Experimental results

Pb(Zr0.3478Ti0.3922Ni0.052Zn0.0347Nb0.1733)O3 (ceramic, perovskite, 130 nm grains, 99% dense, diffuse transition) was studied experimentally, and its ferroelectric Curie temperature equals 155 °C. Pb0.99Mo0.01Zr0.57Ti0.42O3 (ceramic, sintered in oxygen) was studied experimentally, and its ferroelectric Curie temperature equals 392 °C. As measured, BaTiO3 (cubic to tetragonal transition, approximate) is found to have a ferroelectric Curie temperature of 120 °C. Ba0.25Sr0.75Nb2O6 (P4bm) was studied experimentally, and its ferroelectric Curie temperature equals 50 °C. Pb0.79La0.21Ti0.9475O3 (film, epitaxial sputtered film, nominal composition) was studied experimentally, and its ferroelectric Curie temperature equals 225 °C. As measured, Pb0.6Sr0.4Nb2O6 (ceramic) is found to have a ferroelectric Curie temperature of 310 °C. RbSr2Nb5O15 was studied experimentally, and its ferroelectric Curie temperature equals 139 °C.